Reported measurements

Experiments find that Al23O27N5 (ceramic, cubic) has a Knoop hardness of 1800 kgf/mm².

Experiment gives GaAs a Knoop hardness of 700 kgf/mm².

Experiments find that USi2 (25 g load) has a Knoop hardness of 745 kgf/mm².

Experiments find that AlN (wurtzite, 300 K) has a Knoop hardness of 1200 kgf/mm².